Laboratory data

[lab-measured] Al0.7Ga0.3As (at 206.6 nm, pseudo-optical function, no surface overlayer correction): refractive index = 1.377
[lab-measured] ZnO (wurtzite, wavelength within 546-633 nm, in the basal plane): refractive index = 2
[lab-measured] Ca2Mg5Si8O22(OH)2 (at 589 nm, tremolite, greatest principal value): refractive index = 1.627
[lab-measured] HgS (at 1060 nm, trigonal (32), along c, 293 K): refractive index = 2.99
[lab-measured] FeSO4(H2O)7 (visible light, greatest principal value): refractive index = 1.494
[lab-measured] YAlO3 (at 589 nm, orthorhombic, greatest principal value): refractive index = 1.955
[lab-measured] Pt(NH3)5Cl4(H2O) (at 589 nm, along c): refractive index = 1.722
[lab-measured] Li2SO4 (at 589 nm, monoclinic, anisotropic crystal): refractive index = 1.465
[lab-measured] BaMgF4 (at 532 nm, greatest principal value, 298 K): refractive index = 1.4742
[lab-measured] KCa4Si8O20F(H2O)8 (at 589 nm, apophyllite, mean of ordinary and extraordinary): refractive index = 1.53
[lab-measured] Mg1.6Fe0.4SiO4 (Pnma, at 589 nm, olivine, greatest principal value): refractive index = 1.712
[lab-measured] ZrSiO4 (at 589 nm, zircon, along c): refractive index = 1.97
[lab-measured] Nd2(SO4)3(H2O)8 (at 589 nm, middle principal value): refractive index = 1.5505
[lab-measured] ZnSe (at 2000 nm, 293 K): refractive index = 2.445
[lab-measured] LiNbO3 (at 1638.21 nm, grown from congruent melt, Li/Nb = 0.946, along c, 297.5 K): refractive index = 2.1356
[lab-measured] WO3 (amorphous, film, at 550 nm, sputtered without substrate bias, low packing density): refractive index = 2.19
[lab-measured] K2PdCl4 (least principal value): refractive index = 1.522
[lab-measured] CuSO4(H2O)5 (at 589 nm, 293 K): refractive index = 1.5368
[lab-measured] KFe2.25Mg0.75AlSi3O10(OH)2 (at 589 nm, biotite, greatest principal value, 298 K): refractive index = 1.659
[lab-measured] Ag2SO4 (at 589 nm, orthorhombic, middle principal value): refractive index = 1.7748
[lab-measured] SiO2 (amorphous, fumed silica): refractive index = 1.46
[lab-measured] KAlSi3O8 (P-1, at 589 nm, microcline, natural, Pellotsalo, greatest principal value): refractive index = 1.5247
[lab-measured] SiO2 (at 589 nm, quartz, mean over optical directions): refractive index = 1.547
[lab-measured] KH2AsO4 (at 546 nm, along c): refractive index = 1.5206